- Cr23C6 (load 50 g): microindentation hardness (measured) 1650 kgf/mm²
- Cr2B (load 50 g): microindentation hardness (measured) 1350 kgf/mm²
- SiC (4H): microindentation hardness (measured) 3000 kgf/mm²
- ZrGe2 (orthorhombic): microindentation hardness (measured) 680 kgf/mm²
- Cu3SbS4 (famatinite, natural mineral, mean value): microindentation hardness (measured) 363 kgf/mm²
- TiSi2 (Fddd, C54, 100 g load): microindentation hardness (measured) 618 kgf/mm²
- W2C (hexagonal): microindentation hardness (measured) 2150 kgf/mm²
- TiC (film, deposited at 1080 °C, 298 K): microindentation hardness (measured) 4110 kgf/mm²